Measured properties

Experiments find that AgSbS2 (at 1000 nm, miargyrite, unpolarised, mean of measurements) has a reflectance of 27 %.
Experiments find that Cu8Bi12S22 (C2/m, at 400 nm, hodrushite, R1, polished section) has a reflectance of 36 %.
Experiment gives Cu2S (P21/c, chalcocite, visible) a reflectance of 32 %.
Experiment gives Fe (at 3000 nm, polished, near-normal incidence) a reflectance of 84 %.
Experiments find that FeO(OH) (Pnma, at 540 nm, goethite, minimum) has a reflectance of 13 %.
Experiment gives Mo (at 10000 nm) a reflectance of 93 %.
Experiment gives CoAsS (at 600 nm, cobaltite, natural mineral, mean value, unpolarised light) a reflectance of 52 %.
Experiments find that TlBr (at 50000 nm, polished surface) has a reflectance of 8 %.
Experiment gives Al (Fm-3m, at 10000 nm, fcc) a reflectance of 97 %.
Experiments find that Fe (visible light) has a reflectance of 57 %.
Experiments find that Pt (film, at 220 nm, freshly evaporated mirror coating) has a reflectance of 40 %.
Experiments find that FeAsS (P21/c, arsenopyrite, green light, least principal value) has a reflectance of 47 %.
Experiments find that Ag2HgS2 (P21/c, at 640 nm, imiterite, R1, lower of two polarised values) has a reflectance of 28 %.
Experiment gives Bi4S3 (R-3m, at 400 nm, ikunolite, R1, polished section, natural mineral with some Se) a reflectance of 47 %.
Experiments find that Au (film, at 800 nm, freshly evaporated opaque coating) has a reflectance of 95 %.
Experiment gives Fe (at 370 nm, mean of natural iron samples, polished section) a reflectance of 49 %.
Experiment gives Cu3AsS4 (Pmn21, at 640 nm, enargite, R2, maximum, polarised) a reflectance of 28 %.
Experiments find that Pt (film, at 441 nm, electrodeposited) has a reflectance of 58 %.
Experiment gives PbTe3Cl2 (at 640 nm, radhakrishnaite, R2, higher of the two polarised values) a reflectance of 34 %.
Experiment gives UO2 (Fm-3m, uraninite, orange light, natural mineral) a reflectance of 12 %.
Experiment gives CuSe (at 650 nm, klockmannite, R'e, apparent extraordinary ray, may be oblique to c, along c) a reflectance of 32 %.
Experiment gives AgAsS2 (R-3, at 700 nm, trechmannite, R1, higher of two polarised reflectances) a reflectance of 26 %.
Experiments find that Bi2Te3 (at 594 nm, tellurobismuthite) has a reflectance of 64 %.
Experiment gives Ag2S (P21/c, acanthite, mean reflectivity, red light) a reflectance of 30 %.
Experiments find that Cu (at 10600 nm) has a reflectance of 98 %.
Experiment gives Au (film, at 400 nm, fresh vacuum-deposited surface) a reflectance of 39 %.
Experiment gives Cu5FeS4 (at 546 nm, bornite) a reflectance of 21 %.
Experiments find that MnOOH (at 550 nm, manganite (γ), greatest principal value) has a reflectance of 21 %.
Experiment gives Na8(AlSiO4)6Cl2 (at 14000 nm, sodalite) a reflectance of 10 %.
Experiments find that Ag4MnSb2S6 (P21/c, at 400 nm, samsonite, R2, higher value of anisotropic polished section) has a reflectance of 38 %.
Experiments find that FeS2 (Pa-3, at 589 nm, pyrite) has a reflectance of 54 %.
Experiments find that CuSe (at 589 nm, klockmannite, in the basal plane) has a reflectance of 9.8 %.